Reported measurements

Measurements on GaAs ((001) face, SrTiO3 on GaAs(001), with SrTiO3) yield a size of the valence band offset of 2.5 eV.
By experiment, one obtains for ZrO2 (with Si) a size of the valence band offset of 3.1 eV.